Values from experiment

[experimental] Fe (Fm-3m, γ, fcc, for Cr): activation energy of diffusion = 286.8 kJ/mol